Laboratory data

Task: give the experimental result for C (Fd-3m, diamond, single-crystal shear constant (C11-C12)/2).
Answer: shear modulus 478 GPa